Measured properties

## NaAlSi3O8 (albite, for O)
Experimental results
diffusion prefactor D0: 1.1e-05 cm²/s

## Au0.51Zn0.49 (β', ordered, for Au, 701 to 923 K)
Experimental results
diffusion prefactor D0: 0.19 cm²/s

## PbS (S excess 1e18 per cm3, for S, 773 to 1023 K)
Experimental results
diffusion prefactor D0: 1.9e-06 cm²/s

## Cr0.99Ta0.01 (polycrystal, for C, 1573 to 1773 K)
Experimental results
diffusion prefactor D0: 0.005 cm²/s

## Fe0.799Cr0.201 (for Cr, 1073 to 1673 K)
Experimental results
diffusion prefactor D0: 0.18 cm²/s

## Al (for Si)
Experimental results
diffusion prefactor D0: 2 cm²/s

## PbS (with Ag2S added, for Cu, 473 to 773 K)
Experimental results
diffusion prefactor D0: 0.005 cm²/s

## Si (singly negative vacancy term, at n = ni, for Sb)
Experimental results
diffusion prefactor D0: 15 cm²/s